Measured properties

composition	linear thermal expansion coefficient (measured) [10⁻⁶/K]
Fe (bcc, room temperature or 0-100 C mean)	12.1
Sn (I41/amd, polycrystal, β, 273 to 373 K)	23
Al2O3 (ceramic, 298 K)	6.4
TiSi2	12.5
Dy (α, along a, 298 K)	7.1
Al4.78Si1.22O9.61 (mullite, along b, 573 to 1273 K)	6.1
V3Si (cubic, 893 to 1093 K)	12
Pb5Ge3O11 (along a, 323 to 447 K)	8.68
Lu (hexagonal)	9.9
Se (α-monoclinic, along a)	-1.5
Cu (approximate, near room temperature, 298 K)	16.8
SiC (ceramic, seal grade, density 2879 kg/m3)	3.38
Al2O3 (R-3c, ceramic, α (corundum), 99.9% alumina, 298 to 1473 K)	8.3
Y2O3	7.1
AlN (P63mc, film, wurtzite, epitaxial layers, in the basal plane, 293 to 1073 K)	5.27
TaC0.99 (298 to 1273 K)	7.09